Experimental results

Tc3P (tetragonal) | measured | unit cell a = 9.568 Å, c = 4.736 Å
GaAs (F-43m, zincblende, 298 K) | measured | unit cell a = 5.66 Å
BiFeO3 (polycrystal, hexagonal cell, Z = 3) | measured | unit cell a = 5.58 Å, c = 6.934 Å
NH4NO3 (V) | measured | unit cell c = 9.81 Å
Al2(OH)2Si4O10 (pyrophyllite 1Tc) | measured | unit cell a = 5.16 Å, b = 8.96 Å, c = 9.35 Å
Na2FeB3P2O11(OH)(H2O)0.67 (hexagonal) | measured | unit cell a = 11.812 Å, c = 12.067 Å
Ba4PrMn3O12 (R-3m, 12R) | measured | unit cell a = 5.794 Å, c = 28.572 Å
Ba3ZnTa2O9 (ceramic, sintered 1650 C, 2 h) | measured | unit cell c = 7.093 Å